Measured properties

compound	saturation magnetisation (measured) [T]
Fe0.751Al0.249 (polycrystal, saturation induction Bs, slowly cooled from 750 C, 298 K)	1.326
BaNi2Fe16O27 (W-type hexaferrite, 300 K)	0.415
Mn4N (film, epitaxial thin film)	0.0892
Fe0.562Ni0.438 (45 Permalloy, 45 wt% Ni, saturation flux density)	1.6
Er2Fe17N2.7 (298 K)	1.36
Mn49Ga51 (P4/mmm, film, L1_0, MBE film on GaN (0001), 300 K)	0.515
Fe0.942Si0.058 (silicon steel, 3 wt% Si, saturation flux density)	2
NdFeO3 (weak ferromagnetism of canted antiferromagnet)	0.006195
Y3Al1.25Fe3.75O12 (Ia-3d, garnet)	0.02
Y1.0Lu0.7Sm0.5Ca0.8Ge0.8Fe4.2O12 (Ia-3d, film, garnet)	0.051
Ni3Mn (aged for maximum atomic ordering, approximate value)	1.13
Ba2Zn2Fe12O22 (hexagonal ferrite)	0.28
Fe (commercial iron, 0.2 wt% impurity)	2.158
Ba2Mn2Fe12O22 (Y-type hexagonal ferrite, 293 K)	0.21
HoFeO3 (orthorhombically distorted perovskite)	0.0091
CrCl3 (1.5 K)	0.388